Measurements on AgI (F-43m, sphalerite (B3), for Ag-I) yield a bond length of 2.812 Å.
Measurements on NiSb2 (Pnnm, marcasite/loellingite type, for Sb-Sb, 298 K) yield a bond length of 2.883 Å.